Task: give the experimental result for Rb4Th(NCS)8(H2O)2 (1s, for N).
Answer: core-level binding energy 398.5 eV

Task: give the experimental result for As40Se45Sb15 (amorphous, film, Sb 4d, as-prepared film, for Sb).
Answer: core-level binding energy 34.44 eV

Task: give the experimental result for Ga (M4,5 (3d), for Ga).
Answer: core-level binding energy 18 eV

Task: give the experimental result for FeO (1s, for O).
Answer: core-level binding energy 529.8 eV

Q: What core-level binding energy has been measured for MoO3 (powder, α, orthorhombic, 3p1/2, for Mo)?
A: 415.5 eV.

Task: give the experimental result for Lu1.99Bi0.01O3 (powder, cubic, O 1s, lattice oxygen component, unreduced sample, for O).
Answer: core-level binding energy 529.19 eV

Q: What core-level binding energy has been measured for MoO3 (Mo 3d5/2, for Mo)?
A: 232.8 eV.

Q: What core-level binding energy has been measured for Ba (5p3/2, for Ba)?
A: 14.8 eV.

Task: give the experimental result for V2O3 (V 2p1/2, for V).
Answer: core-level binding energy 523.3 eV

Q: What core-level binding energy has been measured for CaO (powder, 1s, for O)?
A: 529 eV.

Q: What core-level binding energy has been measured for NaNbO3 (powder, orthorhombic perovskite, O 1s, referenced to C 1s at 284.8 eV, for O)?
A: 530.2 eV.

Q: What core-level binding energy has been measured for SnO (3d5/2, C 1s read at 286.4 eV, for Sn)?
A: 487.1 eV.

Task: give the experimental result for CaCO3 (powder, 1s, for O).
Answer: core-level binding energy 531.6 eV

Q: What core-level binding energy has been measured for Na2O (O 1s, average of database entries, for O)?
A: 529.7 eV.

Task: give the experimental result for W (M5, for W).
Answer: core-level binding energy 1810 eV

Task: give the experimental result for TiC (2p3/2, for Ti).
Answer: core-level binding energy 455 eV

Q: What core-level binding energy has been measured for Bi (3d5/2, for Bi)?
A: 2580 eV.

Task: give the experimental result for ZrO2 (3s, for Zr).
Answer: core-level binding energy 432 eV

Q: What core-level binding energy has been measured for Bi2Se3 (film, rhombohedral, 4f7/2, for Bi)?
A: 158 eV.

Q: What core-level binding energy has been measured for BN (film, hexagonal, 1s, film mixed with B, for B)?
A: 191.2 eV.

Task: give the experimental result for Cu3AsS4 (Pmn21, enargite, Cu 2p3/2, natural mineral surface, for Cu).
Answer: core-level binding energy 932.2 eV

Task: give the experimental result for SiO2 (amorphous, film, Si 2p, thin oxide on cleaned Si wafer, for Si).
Answer: core-level binding energy 103.4 eV

Q: What core-level binding energy has been measured for MgO (film, 1s, stoichiometric thin layer, C 1s at 284.6 eV, for Mg)?
A: 1303.8 eV.

Task: give the experimental result for CaF2 (3p, relative to vacuum, charging corrected, for Ca).
Answer: core-level binding energy 30.6 eV